Measured properties

Researchers measured Li0.5Fe2.5O4 (0 K) and found that its saturation magnetisation is 0.42 T.